Measured properties

As measured, MoTe2 (trigonal prismatic coordination) is found to have a unit cell of a = 3.517 Å.